UPt₂Sn has a band gap of 0 eV. It is a metal. PtTi₃ has no band gap: it is a metal.